- K2SeO4: melting point (measured) 1000 °C